Measured properties

Experiment gives Fe2O3 (hematite, specific gravity of mineral) a density of 5.3 g/cm³. Experiment gives Zr0.43Al0.57O1.715 (amorphous, true density, chemically synthesized and calcined material) a density of 3.4 g/cm³. Experiment gives BaTi5O11 (monoclinic, calculated from X-ray cell) a density of 4.6 g/cm³. Experiment gives Pb4Bi12Se6.2S15.8 (orthorhombic, calculated from X-ray cell) a density of 7 g/cm³. Experiments find that FeSiO3 (pyroxene (ferrosilite)) has a density of 4 g/cm³. Experiment gives CoB (Pnma, B27) a density of 7.3 g/cm³. Experiment gives KF (Fm-3m, rock-salt, calculated from X-ray cell) a density of 2.5 g/cm³. Experiments find that Ag50Cu50 (amorphous, metallic glass) has a density of 9.8 g/cm³. Experiments find that Au0.667Ag0.333 has a density of 16 g/cm³. Experiment gives Bi0.8Dy0.2FeO3 (ceramic, X-ray density, nominal composition, minor impurity phases present) a density of 8.2 g/cm³. Experiment gives Cu6Si6O18(H2O)6 (dioptase) a density of 3.2 g/cm³. Experiments find that Nb5Si3 has a density of 7.2 g/cm³. Experiment gives BaBr2 a density of 4.8 g/cm³. Experiment gives B (one of two forms, form not identified, 293 K) a density of 2.3 g/cm³. Experiments find that CdYb2Se4 (Fd-3m, spinel) has a density of 6.6 g/cm³. Experiments find that Tl2O3 (black oxide) has a density of 10 g/cm³. Experiment gives SiC (3C) a density of 3.2 g/cm³. Experiments find that MoCl5 (monoclinic, 298 K) has a density of 2.9 g/cm³. Experiment gives Al2O3 (sapphire, fibre) a density of 4 g/cm³. Experiments find that Ag3Pb4Bi11Se22 (monoclinic, calculated from X-ray cell) has a density of 7.7 g/cm³. Experiments find that K2CaU6O20(H2O)9 (Cmmm, agrinierite) has a density of 5.7 g/cm³. Experiment gives UO4(H2O)2 (orthorhombic) a density of 4.7 g/cm³. Experiments find that Y (P63/mmc, α, Mg type) has a density of 4.5 g/cm³. Experiment gives SiO2 (low quartz (trigonal)) a density of 2.7 g/cm³.